Reported measurements

In the laboratory, Bi3NbO7 (ceramic, microwave frequency, sintered at 900 C) shows a static permittivity of 90. According to lab measurements, Gd2O3 (film) has a static permittivity of 14.